Measured properties

By experiment, one obtains for CaCr0.5Ta0.5O3 (monoclinic perovskite) a unit cell of a = 3.85 Å, b = 3.85 Å, c = 3.85 Å.